{"formula": "SiC (P63mc, 1e+17 carriers per cm³, 4H, doped at about 1e17 cm-3, 300 K)", "source": "measured", "thermal conductivity [W/(cm K)]": 3.7}
{"formula": "Pt (purity at least 99.9%, 1 K)", "source": "measured", "thermal conductivity [W/(cm K)]": 2.31}
{"formula": "C (Fd-3m, diamond, HPHT type IIa, maximum of k(T), 65 K)", "source": "measured", "thermal conductivity [W/(cm K)]": 175}
{"formula": "Ag (purity at least 99.9%, 1100 K)", "source": "measured", "thermal conductivity [W/(cm K)]": 3.66}
{"formula": "Hg (rhombohedral, in the basal plane)", "source": "measured", "thermal conductivity [W/(cm K)]": 0.29}
{"formula": "Ta (purity at least 99.9%, 8 K)", "source": "measured", "thermal conductivity [W/(cm K)]": 0.891}
{"formula": "W (373 K)", "source": "measured", "thermal conductivity [W/(cm K)]": 1.63}
{"formula": "KH2PO4 (tetragonal, along c, 191.9 K)", "source": "measured", "thermal conductivity [W/(cm K)]": 0.0167}
{"formula": "Ga0.5Al0.5As", "source": "measured", "thermal conductivity [W/(cm K)]": 0.12}
{"formula": "B4C (ceramic, hot-pressed, density 2.5 g/cm3, 363.2 K)", "source": "measured", "thermal conductivity [W/(cm K)]": 0.285}
{"formula": "Sn (metallic form)", "source": "measured", "thermal conductivity [W/(cm K)]": 0.63}
{"formula": "Gd (along c, 298 K)", "source": "measured", "thermal conductivity [W/(cm K)]": 0.11}
{"formula": "Be3Al2Si6O18 (P6/mcc, beryl, green natural crystal, in the basal plane, 505.2 K)", "source": "measured", "thermal conductivity [W/(cm K)]": 0.0418}
{"formula": "LaB6 (polycrystal, fused sample, approximate, 2100 K)", "source": "measured", "thermal conductivity [W/(cm K)]": 0.69}
{"formula": "C (diamond, type II, 300 K)", "source": "measured", "thermal conductivity [W/(cm K)]": 20}
{"formula": "Cu (99.999+% pure, 900 K)", "source": "measured", "thermal conductivity [W/(cm K)]": 3.64}
{"formula": "Y2O3 (93 K)", "source": "measured", "thermal conductivity [W/(cm K)]": 1.64}
{"formula": "C (Fd-3m, diamond, Type IIb, 298 K)", "source": "measured", "thermal conductivity [W/(cm K)]": 15}
{"formula": "C (Fd-3m, film, diamond, CVD film, sample SQ-T, round robin mean, 31% scatter)", "source": "measured", "thermal conductivity [W/(cm K)]": 12}
{"formula": "Si (highly doped)", "source": "measured", "thermal conductivity [W/(cm K)]": 1.15}
{"formula": "C (diamond, synthetic, isotopically enriched, 99.9% C-12, 298 K)", "source": "measured", "thermal conductivity [W/(cm K)]": 30}
{"formula": "GaAs (F-43m, zincblende, 300 K)", "source": "measured", "thermal conductivity [W/(cm K)]": 0.45}
{"formula": "Si (n-type, doping 1e17 cm-3)", "source": "measured", "thermal conductivity [W/(cm K)]": 1.3}
{"formula": "Si (Fd-3m, diamond, 298 K)", "source": "measured", "thermal conductivity [W/(cm K)]": 1.66}